Laboratory data

Q: What resistivity has been measured for Ga (at normal temperature, along c)?
A: 55.5 μΩ cm.

Q: What resistivity has been measured for Cu0.925Au0.075 (80 wt% Cu, 273 K)?
A: 5.15 μΩ cm.

Task: give the experimental result for Cu (273 K).
Answer: resistivity 1.578 μΩ cm

Task: give the experimental result for Cu0.626Pd0.374 (polycrystal, 273 K).
Answer: resistivity 27.62 μΩ cm

Task: give the experimental result for Ni (600 K).
Answer: resistivity 25.5 μΩ cm

Q: What resistivity has been measured for Ti2AlC (electrical conductivity, 298 K)?
A: 22.6 μΩ cm.

Q: What resistivity has been measured for La (298 K)?
A: 55.6 μΩ cm.

Task: give the experimental result for Ag0.597Pt0.403 (single-phase solid solution, 45 wt% Ag, approximate maximum of the series).
Answer: resistivity 61 μΩ cm

Q: What resistivity has been measured for V (bcc, recommended, pure, corrected for thermal expansion, 200 K)?
A: 12.7 μΩ cm.

Task: give the experimental result for Cu0.256Au0.744 (alloy, composition converted from wt%, 100 K).
Answer: resistivity 9.33 μΩ cm

Task: give the experimental result for Al (commercial purity).
Answer: resistivity 2.899 μΩ cm

Q: What resistivity has been measured for Cu (electrolytic copper thermocouple wire, 293 K)?
A: 1.7 μΩ cm.

Q: What resistivity has been measured for Mo (373 K)?
A: 7.6 μΩ cm.

Q: What resistivity has been measured for MoSi2 (film, approximate value)?
A: 40 μΩ cm.

Q: What resistivity has been measured for Zr (P63/mmc, α (hcp), 293 K)?
A: 40.5 μΩ cm.

Q: What resistivity has been measured for ZrN (film, ion-plated coating, 2-4 um thick)?
A: 30 μΩ cm.

Q: What resistivity has been measured for Pb (150 K)?
A: 10.2 μΩ cm.

Q: What resistivity has been measured for VC (Fm-3m, B1)?
A: 156 μΩ cm.

Q: What resistivity has been measured for Pt0.979W0.021 (273 K)?
A: 21.5 μΩ cm.

Task: give the experimental result for Mn (β, 293 K).
Answer: resistivity 95 μΩ cm

Task: give the experimental result for Cu0.1403Au0.8597 (400 K).
Answer: resistivity 8.28 μΩ cm

Q: What resistivity has been measured for MoSi2 (tetragonal)?
A: 19.2 μΩ cm.

Task: give the experimental result for Fe29Ni49P14B6Si2 (amorphous).
Answer: resistivity 140 μΩ cm

Task: give the experimental result for Fe0.942Si0.058 (polycrystal, grain-oriented sheet).
Answer: resistivity 47 μΩ cm

Q: What resistivity has been measured for Zn (residual resistivity subtracted, 150 K)?
A: 2.7 μΩ cm.

Q: What resistivity has been measured for Cr (bulk material)?
A: 12.7 μΩ cm.

Q: What resistivity has been measured for Fe (0.05% impurities)?
A: 10 μΩ cm.

Task: give the experimental result for Pb (fcc, 573 K).
Answer: resistivity 47.94 μΩ cm

Q: What resistivity has been measured for Cu (573 K)?
A: 3.57 μΩ cm.

Q: What resistivity has been measured for Cu0.4802Ni0.5198 (293 K)?
A: 50.05 μΩ cm.

Q: What resistivity has been measured for Ni (Fm-3m, fcc, 293 K)?
A: 6.8 μΩ cm.

Q: What resistivity has been measured for Ti (P63/mmc, hcp (α), in the basal plane, 1000 K)?
A: 147.5 μΩ cm.